Values from experiment

Sc(OH)3 (Im-3, ReO3 type) | measured | unit cell a = 7.88 Å